Mn(IO3)2 (hexagonal) was studied experimentally, and its unit cell equals a = 11.178 Å, c = 5.035 Å.

MnAs (β, MnP type) was studied experimentally, and its unit cell equals a = 5.724 Å, c = 6.367 Å.

Cd2Ni2F6S (Fd-3m, pyrochlore) was studied experimentally, and its unit cell equals a = 10.523 Å.

As measured, Th1.6U2.4(PO4)4P2O7 (powder) is found to have a unit cell of a = 12.758 Å, b = 10.373 Å, c = 6.998 Å.

As measured, YFe9.4V2.6 (I4/mmm, ThMn12 type) is found to have a unit cell of a = 8.5 Å, c = 4.775 Å.

Cs6Ni5F16 was studied experimentally, and its unit cell equals a = 6.184 Å, b = 14.555 Å, c = 21.451 Å.

TiSe2 (P-3m1, 1T) was studied experimentally, and its unit cell equals a = 3.54 Å, c = 6.01 Å.

As measured, Na3Zr2Si2PO12 (powder, monoclinic NASICON) is found to have a unit cell of a = 15.641 Å, b = 9.05 Å, c = 9.21 Å.

Nb0.99Cr0.01 was studied experimentally, and its unit cell equals a = 3.28 Å.

As measured, Hg0.6Pb0.4Ba2Ca2Cu3O8 (tetragonal) is found to have a unit cell of a = 3.842 Å, c = 15.818 Å.

As measured, DyNi2.8Ga2.2 (HoNi2.6Ga2.4 type) is found to have a unit cell of a = 8.79 Å, c = 4.09 Å.

K2SO4 (arcanite) was studied experimentally, and its unit cell equals a = 5.76 Å, b = 10.05 Å, c = 7.46 Å.

LuFeZn5O8 (R-3m, (1,5)-type) was studied experimentally, and its unit cell equals a = 3.327 Å, c = 56.35 Å.

Mn3O4 (I41/amd, hausmannite (α, tetragonal distorted spinel), 298 K) was studied experimentally, and its unit cell equals a = 5.753 Å.

Bi2S3 (bismuthinite) was studied experimentally, and its unit cell equals a = 11.12 Å, b = 11.25 Å, c = 3.97 Å.

ErRhO3 (orthorhombic) was studied experimentally, and its unit cell equals a = 5.216 Å, b = 5.712 Å, c = 7.561 Å.

Sn24P19.3Cl0.49I7.51 (Pm-3n, type-I clathrate) was studied experimentally, and its unit cell equals a = 10.941 Å.

W2B (I4/mcm, powder, CuAl2 type) was studied experimentally, and its unit cell equals a = 5.567 Å, c = 4.744 Å.

Fe (Im-3m, α, 724 K) was studied experimentally, and its unit cell equals a = 2.884 Å.

Cu3.1Nb0.25Sn0.9S4 (cubic) was studied experimentally, and its unit cell equals a = 5.432 Å.

GeSe0.7Te0.3 (hexagonal, 588 K) was studied experimentally, and its unit cell equals a = 3.843 Å, c = 15.72 Å.

As measured, Rb2LiHoCl6 (Fm-3m, elpasolite (cubic K2NaAlF6 type)) is found to have a unit cell of a = 10.339 Å.

EuSm2Se4 (I-43d, Th3P4 type) was studied experimentally, and its unit cell equals a = 8.9 Å.

As measured, NiSi2 (cubic) is found to have a unit cell of a = 5.406 Å.

As measured, In2Bi (P63/mmc, C7) is found to have a unit cell of a = 5.496 Å, c = 6.579 Å.

As measured, YbH1.78 (orthorhombic) is found to have a unit cell of a = 5.895 Å, b = 3.574 Å, c = 6.801 Å.

Mg2Al4Si5O18 (low cordierite, 298 K) was studied experimentally, and its unit cell equals a = 9.721 Å, b = 17.062 Å, c = 9.339 Å.

As measured, FeF3 (D0_12) is found to have a unit cell of a = 5.22 Å, c = 13.35 Å.

BeAl2O4 (chrysoberyl, Pmnb setting, 298 K) was studied experimentally, and its unit cell equals a = 5.476 Å, b = 9.404 Å, c = 4.426 Å.

As measured, Sr2(VO)(VO4)2 (monoclinic, I2/a setting) is found to have a unit cell of a = 6.929 Å, b = 16.246 Å, c = 7.26 Å.

As measured, Er2Pb3Sn3S12 (orthorhombic) is found to have a unit cell of a = 3.901 Å, b = 20.029 Å, c = 11.513 Å.

As measured, LiZnN (fluorite type) is found to have a unit cell of a = 4.877 Å.